formula, source, Poisson's ratio
Ge (Fd-3m), lab-measured, 0.209
"LiBaF3 (Hill average of single-crystal constants, 293 K)", lab-measured, 0.244